Experimental results

| compound | density [g/cm³], lab-measured |
|---|---|
| PbZnFe(AsO4)2(H2O) (tsumcorite) | 5.2 |